Measured properties

As measured, SrSe (8-coordinate, high-pressure phase) is found to have a bulk modulus of 46 GPa.